Reported measurements

- Lu5Pd4Ge8 (Tm5Pd4Ge8 type, 298 K): monoclinic angle β (lab-measured) 107.8 °
- Ca2B2O5: monoclinic angle β (lab-measured) 92.9 °